{"formula": "PbSe (cubic, 195.8 K)", "source": "lab-measured", "elastic constant C44 [GPa]": 16.42}
{"formula": "Fe (298 K)", "source": "lab-measured", "elastic constant C44 [GPa]": 112}
{"formula": "Nb (adiabatic, 298 K)", "source": "lab-measured", "elastic constant C44 [GPa]": 28.7}
{"formula": "Mn0.61Zn0.35Fe2.04O4 (Fd-3m, spinel, 400 K)", "source": "lab-measured", "elastic constant C44 [GPa]": 105.8}
{"formula": "Na3KAl4Si4O16 (nepheline, 298 K)", "source": "lab-measured", "elastic constant C44 [GPa]": 37.2}
{"formula": "Fe2O3 (trigonal, 298 K)", "source": "lab-measured", "elastic constant C44 [GPa]": 85.69}
{"formula": "Ta (300 K)", "source": "lab-measured", "elastic constant C44 [GPa]": 82}
{"formula": "U (α, 298 K)", "source": "lab-measured", "elastic constant C44 [GPa]": 124.44}
{"formula": "Ru (hexagonal, 298 K)", "source": "lab-measured", "elastic constant C44 [GPa]": 181}
{"formula": "Ag0.9164In0.0836 (298 K)", "source": "lab-measured", "elastic constant C44 [GPa]": 45}
{"formula": "RbCl", "source": "lab-measured", "elastic constant C44 [GPa]": 4.97}
{"formula": "InAs0.91Sb0.09", "source": "lab-measured", "elastic constant C44 [GPa]": 38.7}